{"formula": "V3Si (Pm-3n, Cr3Si type, alloy containing 0.29 at.% B)", "source": "experimental", "microindentation hardness [kgf/mm²]": 1500}
{"formula": "Zr0.88Y0.24O2.12 (cubic, load 200 g, along [110])", "source": "experimental", "microindentation hardness [kgf/mm²]": 1532}